V (293 K) was studied experimentally, and its Young's modulus equals 130 GPa. As measured, MgO (from single-crystal elastic compliances, along [111], 298 K) is found to have a Young's modulus of 350 GPa.